Values from experiment

When Fe (Fm-3m, austenite (fcc), for Ti) is measured, the diffusion prefactor D0 is 0.15 cm²/s. When In2O3 (film, film on InSb, for In, 581 to 680 K) is measured, the diffusion prefactor D0 is 0.0078 cm²/s. Researchers measured Ag0.9825Cu0.0175 (for Ag, 1023 to 1123 K) and found that its diffusion prefactor D0 is 0.66 cm²/s. When Cu (for O, 1073 to 1273 K) is measured, the diffusion prefactor D0 is 0.024 cm²/s.